{"formula": "Na10Th2(SO4)9(H2O)5 (least principal value)", "source": "measured", "refractive index": 1.531}
{"formula": "Ge (film, at 5000 nm)", "source": "measured", "refractive index": 4.1}